Measured properties

composition, source, Poisson's ratio
"Fe2SiO4 (isotropic, derived from measured elastic moduli, 500 K)", measured, 0.338
Nb2Be17 (hR19), measured, 0.121